{"formula": "Ir ((111) face, metal-H bond energy, per H atom relative to free atom, for H)", "source": "experimental", "heat of adsorption [eV]": 2.7}
{"formula": "Ni (film, evaporated film, constant to about 85% coverage, for CO)", "source": "experimental", "heat of adsorption [eV]": 1.5177}